[lab-measured] Fe80B16Zr4 (amorphous): Curie temperature = 531 K
[lab-measured] PrMn2Ge2: Curie temperature = 329 K